Measured properties

- ZnSe: hole mass (experimental) 0.6 m_e
- Pb0.8Sn0.2Te (Fm-3m, NaCl type, longitudinal, 4.2 K): hole mass (experimental) 0.13 m_e
- Si (heavy holes, 4 K): hole mass (experimental) 0.54 m_e
- GaSb (average over warped surface, light holes): hole mass (experimental) 0.052 m_e
- Ga0.47In0.53As: hole mass (experimental) 0.4 m_e
- CdSe (directional geometric average mass): hole mass (experimental) 0.5 m_e
- SiC (hexagonal polytype, listed as wurtzite): hole mass (experimental) 1 m_e
- GaAs (F-43m, zinc blende, split-off): hole mass (experimental) 0.15 m_e
- CuInTe2 (I-42d, chalcopyrite, split-off): hole mass (experimental) 0.16 m_e
- Se (trigonal, density-of-states): hole mass (experimental) 1.4 m_e
- SiC (P63mc, α, hexagonal, polytype uncertain): hole mass (experimental) 1 m_e
- CdSe (hexagonal, along c, 298 K): hole mass (experimental) 1 m_e
- GaAs (approximate, near k = 0, light holes, 300 K): hole mass (experimental) 0.08 m_e
- In2Te3 (α, 417 K): hole mass (experimental) 1.3 m_e
- CdSb: hole mass (experimental) 1.1 m_e
- Mg2Pb (Fm-3m, antifluorite, averaged value, semimetal, perpendicular to 100, heavy holes): hole mass (experimental) 0.35 m_e
- CuGaS2: hole mass (experimental) 1.9 m_e
- ZnTe (heavy holes, 298 K): hole mass (experimental) 0.45 m_e
- AlSb (F-43m, zincblende, 300 K): hole mass (experimental) 0.4 m_e
- C (Fd-3m, diamond, light holes, 300 K): hole mass (experimental) 0.3 m_e
- PbS (averaged hole mass): hole mass (experimental) 0.25 m_e
- Si (Fd-3m, diamond, heavy holes): hole mass (experimental) 0.55 m_e
- CdInS2 (tetragonal (β)): hole mass (experimental) 0.44 m_e
- InAs (F-43m, zincblende, heavy holes): hole mass (experimental) 0.37 m_e
- Si: hole mass (experimental) 0.54 m_e
- SnTe (3.6e+20 carriers per cm³, cyclotron mass, <111> pockets, p-type): hole mass (experimental) 0.12 m_e
- InP (approximate): hole mass (experimental) 0.4 m_e
- Ge (Fd-3m, diamond, averaged over directions, heavy holes): hole mass (experimental) 0.3 m_e
- PbS (conductivity (electric-susceptibility) mass, doped samples, 77 K): hole mass (experimental) 0.1 m_e
- GaAs (average over x, y, z directions, 300 K): hole mass (experimental) 0.48 m_e
- GaAs (combined heavy- and light-hole bands): hole mass (experimental) 0.5 m_e
- GaN (zincblende, wurtzite, 300 K): hole mass (experimental) 0.6 m_e